Measured properties

compound & method & formation enthalpy [kcal/mol] \\
\hline
CdTiO3 (α, 298 K) & experiment & -294.42 \\
SmF3 (298 K) & experiment & -405 \\
NaCa2Fe4Al3Si6O22(OH)2 (ferropargasite) & experiment & -2685.8 \\
Sm2O3 (298 K) & experiment & -430 \\